Researchers measured Ge (at 9000 nm) and found that its refractive index is 4.0053. When (UO2SO4)2(H2SO4)(H2O)5 (Pnnm, middle principal value) is measured, the refractive index is 1.586. Researchers measured SiO2 (amorphous, visible light, 298 K) and found that its refractive index is 1.47. Researchers measured KAlSi3O8 (C2/m, at 589 nm, orthoclase, average over directions) and found that its refractive index is 1.52. When Mg(AsO3OH)(H2O)4 (Pbca, at 589 nm, brassite, greatest principal value) is measured, the refractive index is 1.562. When LiNbO3 (at 1440 nm, along c) is measured, the refractive index is 2.1413. When LiInS2 (at 600 nm, as-grown, least principal value) is measured, the refractive index is 2.2011. Researchers measured Tl (film, at 190 nm) and found that its refractive index is 0.78. When KFe2OH(PO4)2(H2O)2 (at 589 nm, middle principal value) is measured, the refractive index is 1.72. Researchers measured ZnSe (polycrystal, at 580 nm, CVD) and found that its refractive index is 2.6312. When Nd2(SO4)3(H2O)5 (at 589 nm, least principal value) is measured, the refractive index is 1.582. When CuCl (cubic (-43m)) is measured, the refractive index is 1.93.